Experimental results

Q: What Knoop hardness has been measured for Al2O3 (ceramic, microhardness, monolithic ceramic)?
A: 16 GPa.

Task: give the experimental result for AlP.
Answer: Knoop hardness 9.4 GPa